Laboratory data

- LiF (approximate transparency cut-off): optical gap (measured) 11.8 eV